Reported measurements

As measured, HoB12 (incongruent) is found to have a melting point of 2373 K.
Mo (bcc) was studied experimentally, and its melting point equals 2896 K.
As measured, TiO2 (tetragonal) is found to have a melting point of 2128 K.
As measured, FeCl2 (CdCl2 type) is found to have a melting point of 950 K.
As measured, Cs2O (anti-CdCl2 type) is found to have a melting point of 763 K.
As measured, Li2SO4 (B) is found to have a melting point of 1132 K.
As measured, NH4NO3 (solid) is found to have a melting point of 442.7 K.
Cd3As2 (I41cd, α, tetragonal) was studied experimentally, and its melting point equals 994 K.
Al2TiO5 (anosovite) was studied experimentally, and its melting point equals 2133 K.
Ag2SO4 was studied experimentally, and its melting point equals 928 K.
CaSiO3 (liquidus temperature) was studied experimentally, and its melting point equals 1820 K.
As measured, NF3 (solid) is found to have a melting point of 66.36 K.
LiF (cubic) was studied experimentally, and its melting point equals 1115 K.
Yb2O3 (cubic) was studied experimentally, and its melting point equals 2708.2 K.
Si (approximate) was studied experimentally, and its melting point equals 1684 K.
Re was studied experimentally, and its melting point equals 3400 K.
As measured, Se (α-monoclinic, approximate, metastable form) is found to have a melting point of 417 K.
As measured, Na4P2O7 is found to have a melting point of 1243 K.
As measured, Xe (solid) is found to have a melting point of 163 K.
Ti (99.8-99.9% pure) was studied experimentally, and its melting point equals 1942 K.
As measured, Re (ε) is found to have a melting point of 3453 K.
Au (freezing point, IPTS-68 scale) was studied experimentally, and its melting point equals 1337.6 K.
As measured, YSi (Cmcm, Bf) is found to have a melting point of 2108 K.
AsI3 (FeCl3 type) was studied experimentally, and its melting point equals 414 K.